Reported measurements

## Ag (through the crystal, not grain boundary, for Ag)
Experimental results
diffusion prefactor D0: 0.4 cm²/s

## Fe (Fm-3m, fcc, interstitial diffusion, for H)
Experimental results
diffusion prefactor D0: 0.0063 cm²/s

## PbTe (p-type, for Sb, 773 to 1073 K)
Experimental results
diffusion prefactor D0: 0.049 cm²/s

## NbC (for C)
Experimental results
diffusion prefactor D0: 0.11 cm²/s

## Na0.04Ca0.96Al1.96Si2.04O8 (plagioclase, for O)
Experimental results
diffusion prefactor D0: 8.4e-09 cm²/s

## Au (for Au)
Experimental results
diffusion prefactor D0: 0.15 cm²/s

## Nb0.9Cr0.1 (interdiffusion, for Cr-Nb, 1373 to 1897 K)
Experimental results
diffusion prefactor D0: 2.7 cm²/s

## Ge (for In)
Experimental results
diffusion prefactor D0: 33 cm²/s

## Al0.8483Zn0.1517 (polycrystal, for Zn, 585 to 782 K)
Experimental results
diffusion prefactor D0: 0.324 cm²/s

## Mo0.916W0.084 (for W, 1773 to 2473 K)
Experimental results
diffusion prefactor D0: 1.4 cm²/s

## Co (linear fit to slightly curved Arrhenius plot, for Co, 923 to 1743 K)
Experimental results
diffusion prefactor D0: 2.54 cm²/s

## Al2O3 (R-3c, α (sapphire), undoped, for O, 1473 to 1773 K)
Experimental results
diffusion prefactor D0: 2.9 cm²/s